Values from experiment

Task: give the experimental result for CuCl2 (cI (high-temperature)).
Answer: melting point 871 K

Q: What melting point has been measured for CoLi(PO3)3 (long-chain polyphosphate, incongruent)?
A: 1053 K.

Q: What melting point has been measured for LiClO3?
A: 391 K.

Q: What melting point has been measured for NbCl5 (monoclinic)?
A: 478 K.

Q: What melting point has been measured for AgF?
A: 708.15 K.

Task: give the experimental result for CO (solid).
Answer: melting point 68.13 K

Task: give the experimental result for WCl5.
Answer: melting point 526 K

Q: What melting point has been measured for Nb2O5 (monoclinic)?
A: 1773 K.

Q: What melting point has been measured for GaSb?
A: 991 K.

Task: give the experimental result for SrSO4.
Answer: melting point 1923 K

Task: give the experimental result for H2 (solid, pure para-hydrogen).
Answer: melting point 13.83 K

Task: give the experimental result for N2 (solid, triple point).
Answer: melting point 63.15 K

Task: give the experimental result for YbCl3.
Answer: melting point 1138 K

Q: What melting point has been measured for CaTiO3?
A: 2243 K.

Task: give the experimental result for Nb3Al (Pm-3n, A15).
Answer: melting point 2333 K

Q: What melting point has been measured for BiCl3?
A: 503.2 K.

Task: give the experimental result for Ta3B4.
Answer: melting point 3303 K

Task: give the experimental result for Y2O3 (Ia-3, cubic).
Answer: melting point 2710 K

Q: What melting point has been measured for Zn88Sc12 (icosahedral quasicrystal)?
A: 778 K.

Q: What melting point has been measured for CuTlSe2 (I-42d, chalcopyrite)?
A: 680 K.

Q: What melting point has been measured for Cu2O (cuprite, at 80 Pa)?
A: 1508 K.

Q: What melting point has been measured for GdCl3?
A: 873 K.

Q: What melting point has been measured for Ca2B2O5 (β)?
A: 1583 K.

Task: give the experimental result for Dy (bcc).
Answer: melting point 1680 K

Task: give the experimental result for NiRb(PO3)3 (incongruent).
Answer: melting point 1141 K